{"formula": "Al2SiO5 (sillimanite, 2p, for Si)", "source": "experimental", "core-level binding energy [eV]": 102.64}